Experimental results

Pb4MnSb6S14 (monoclinic) was studied experimentally, and its monoclinic angle β equals 92 °. As measured, K0.30MoO3 (blue bronze, I-centred monoclinic cell) is found to have a monoclinic angle β of 95 °. As measured, SrGa2Si2O8 (paracelsian type) is found to have a monoclinic angle β of 91 °. As measured, Sr2(VO)(PO4)2 is found to have a monoclinic angle β of 115 °. As measured, CdK2(PO3)4 is found to have a monoclinic angle β of 102 °. Sm(OH)MoO4 (monoclinic, hydrothermally grown) was studied experimentally, and its monoclinic angle β equals 113 °. Na2ZnGeO4 was studied experimentally, and its monoclinic angle β equals 127 °. K8Th(MoO4)6 (monoclinic palmierite type) was studied experimentally, and its monoclinic angle β equals 117 °.